MnTe (hexagonal layered cation lattice) | experimental | magnetic order antiferromagnetic
NdFe4Sb12 (filled skutterudite) | experimental | magnetic order ferromagnetic
CrI3 (bilayer, antiferromagnetic interlayer coupling) | experimental | magnetic order antiferromagnetic
Eu0.95Fe4Sb12 (Im-3, polycrystal, filled skutterudite, 2.3 K) | experimental | magnetic order ferrimagnetic